{"formula": "SiO2 (at 589 nm, low cristobalite (tetragonal), in the basal plane)", "source": "experimental", "refractive index": 1.487}
{"formula": "NiSO4(H2O)7 (P212121, at 589 nm, morenosite, greatest principal value)", "source": "experimental", "refractive index": 1.49}
{"formula": "Ca3Al2(SiO4)3 (Ia-3d, at 589 nm, grossular garnet, natural mineral)", "source": "experimental", "refractive index": 1.74}
{"formula": "K2CO3 (at 589 nm, least principal value, 298 K)", "source": "experimental", "refractive index": 1.426}
{"formula": "KBr (at 1200 nm, 293 K)", "source": "experimental", "refractive index": 1.5421}
{"formula": "Al2O3 (at 4000 nm, sapphire, in the basal plane, 295 K)", "source": "experimental", "refractive index": 1.675}
{"formula": "Na0.4Ca0.6Al1.6Si2.4O8 (at 589 nm, plagioclase (labradorite), middle principal value)", "source": "experimental", "refractive index": 1.563}
{"formula": "NaPO3 (amorphous, at 589 nm, Graham's salt glass)", "source": "experimental", "refractive index": 1.482}
{"formula": "Mg2(CO3)(HBO3)(H2O)5 (P2/m, at 589 nm, canavesite, greatest principal value)", "source": "experimental", "refractive index": 1.505}
{"formula": "ZnS (at 4000 nm)", "source": "experimental", "refractive index": 2.251}
{"formula": "CaMgSi2O6 (at 589 nm, diopside, greatest principal value)", "source": "experimental", "refractive index": 1.708}
{"formula": "SrSO4 (Pnma, at 589 nm, celestite)", "source": "experimental", "refractive index": 1.6237}
{"formula": "Tl3InF6 (at 589 nm, cubic)", "source": "experimental", "refractive index": 1.746}
{"formula": "KDy(SO4)2(H2O) (P21/c, at 488 nm, middle principal value, 298 K)", "source": "experimental", "refractive index": 1.579}
{"formula": "H2O (at 706.5 nm, ice, relative to vacuum, along c, 270 K)", "source": "experimental", "refractive index": 1.3074}
{"formula": "CuAlSe2 (at 5000 nm, along c)", "source": "experimental", "refractive index": 2.4533}